Laboratory data

| formula | refractive index, experimental |
|---|---|
| Mg(OH)2 (P-3m1, at 589 nm, brucite, in the basal plane) | 1.566 |
| SiO2 (at 3000 nm, α-quartz, in the basal plane, 291 K) | 1.4996 |
| ZnCO3 (at 589 nm, smithsonite, greatest principal value) | 1.849 |
| ZnSe (mean over 0.5-15 um) | 2.4 |
| SiO2 (amorphous, at 546.07 nm, 744 K) | 1.4658 |
| CoCO3 (at 589 nm, in the basal plane, 298 K) | 1.855 |
| Fe3(PO4)2(H2O)8 (at 589 nm, vivianite, fresh, unoxidised, least principal value) | 1.58 |
| CaWO4 (at 589 nm, scheelite, single value) | 1.92 |
| ZnBr2 (at 589 nm, least principal value) | 1.825 |
| SrAl2Si2O8 (at 589 nm, least principal value) | 1.574 |
| ZnS (infrared optical material) | 2.26 |
| Mg2CaF6 (at 589 nm, least principal value) | 1.405 |
| TiO2 (film) | 2.35 |
| Na2Sr3Zr(CO3)6(H2O)3 (P1, at 589 nm, weloganite, greatest principal value) | 1.648 |
| MgF2 (at 590 nm) | 1.38 |
| NaCl (at 20000 nm, 293 K) | 1.3831 |
| LiNbO3 (along c) | 2.22 |
| (KMgClSO4)4(H2O)11 (at 589 nm, kainite, middle principal value) | 1.506 |
| TeO2 (amorphous, at 633 nm) | 2.184 |
| RbAl(SO4)2(H2O)12 (at 431 nm, alum, relative to air, 280 to 294 K) | 1.4662 |
| Ca2Mn(PO4)2(H2O)2 (P-1, at 589 nm, fairfieldite, greatest principal value) | 1.654 |
| BeO (at 3 GHz, in the basal plane, 295 K) | 2.59 |
| NaPO3 (at 589 nm, α, made by dehydrating NaH2PO4 dihydrate, least principal value) | 1.473 |
| Be3Al2Si6O18 (P6/mcc, at 589 nm, beryl, average over directions) | 1.58 |
| Al2SiO4F2 (at 589 nm, topaz, middle principal value) | 1.615 |
| NaF (at 436 nm) | 1.3302 |
| BaCa2(CO3)2F2 (at 589 nm, greatest principal value) | 1.614 |
| FeSiO3 (at 589 nm, ferrosilite (orthopyroxene), anisotropic crystal) | 1.79 |
| Al2(UO2)3(PO4)2(OH)6(H2O)10 (P21/c, at 589 nm, phuralumite, greatest principal value) | 1.624 |
| AlAs (F-43m, zincblende, at photon energy near the band gap, 298 K) | 3.2 |
| Ca2Ba(CO3)2F2 (Cmcm, at 589 nm, podlesnoite, middle principal value) | 1.612 |
| AlAs (F-43m, at 540 nm, sphalerite) | 3.2 |